Experimental results

## ZnTe (0 K value from elastic constants, elastic)
Experimental results
Debye temperature: 223 K